[experimental] Li2Si (C2/m, for Li-Si): bond length = 2.6 Å
[experimental] ThAs (Fm-3m, NaCl type (B1), for Th-As): bond length = 3 Å
[experimental] Ca2Mg5Si8O22(OH)2 (tremolite, mean of six, M3 site, for Mg-O): bond length = 2.1 Å
[experimental] SbOF (L, shortest Sb(III)-O distance, for Sb-O): bond length = 2 Å
[experimental] SrF2 (Fm-3m, fluorite, for Sr-F): bond length = 2.5 Å
[experimental] V (Im-3m, bcc, for V-V): bond length = 2.6 Å
[experimental] Ca3(VO4)2 (average over E3 tetrahedron, for V-O): bond length = 1.7 Å
[experimental] CaMgSi2O6 (diopside, average over the polyhedron, for Ca-O): bond length = 2.5 Å
[experimental] Nb3Cl5O2 (mean, edge-bridging inner Cl, for Nb-Cl): bond length = 2.4 Å
[experimental] NaTaN2 (R-3m, mean over coordination shell, for Ta-N): bond length = 2.1 Å
[experimental] SiO2 (common to silica forms except fibrous, for Si-O): bond length = 1.6 Å
[experimental] CoMo2S4 (monoclinic, for Mo-Mo): bond length = 2.9 Å
[experimental] WC (P-6m2, WC type, for W-C): bond length = 2.2 Å
[experimental] InMo4O6 (NaMo4O6 type, for In-In): bond length = 2.9 Å
[experimental] Cs4O (Pna21, mean, Cs coordinated by three O, for Cs-O): bond length = 3 Å
[experimental] LaAlO3 (for Al-O): bond length = 1.9 Å
[experimental] Tb2O2SO4 (C2/c, powder, monoclinic C2/c, shortest of several RE-O distances, for Tb-O): bond length = 2.1 Å
[experimental] PuNi4 (C2/m, PuNi4 type, mC30, shortest Ni-Ni distance, for Ni-Ni): bond length = 2.4 Å
[experimental] Mg2P4O12 (C2/c, mean M-O distance, second of two six-coordinated cation sites, for Mg-O): bond length = 2.1 Å
[experimental] EuC(NH)3 (P63/m, powder, sample contains unidentified side phase, for C-N): bond length = 1.3 Å
[experimental] CuBr (ZnS type, for Cu-Br): bond length = 2.5 Å
[experimental] TlS (Tl+ site, 8-coordinate, for Tl-S): bond length = 3.3 Å
[experimental] MnS (Fm-3m, rock salt (B1), for Mn-S): bond length = 2.6 Å
[experimental] SnO (for Sn-O): bond length = 2.2 Å